Experimental results

- NaPO3 (amorphous, glass, 293 K): density (experimental) 2.484 g/cm³